Laboratory data

compound	heat capacity (experimental) [J/(mol K)]
MgSiO3 (orthorhombic enstatite, 300 K)	82.1
Mg (298 K)	23.89
SiO2 (amorphous, 273 to 373 K)	43.8
NaBr (291 K)	51.6
Co (273 K)	25.22
NH4H2PO4 (I-42d, H2_2 tetragonal, 298 K)	142.3
Au (source labels it c_v, 300 K)	25.31
CsCl (298.15 K)	52.47
Zn (mean over 0-100 C, 273 to 373 K)	25.8
Cs2U2O7 (298.15 K)	231.2
Rb (Im-3m, bcc, 298 K)	30.8
Mg3Si4O10(OH)2 (talc)	330
MnO2 (P42/mnm, pyrolusite, mean over range, 290 to 321 K)	57.9
NH4F (P63mc, wurtzite type (B4), 298 K)	65.27
Si (Fd-3m, diamond, 300 K)	20
CdO (Fm-3m, B1, 298 K)	43.43
Ni (single value tabulated for 0-400 C)	26.4
ZrO2 (amorphous)	55.47
Mo2N (cubic)	59.7
WO3 (298 K)	74
K2O2 (298 K)	115
BaO (298 K)	47.45
ZrN (300 K)	40.56
Sn (mean over 20 to 100 C, 293 to 373 K)	26.4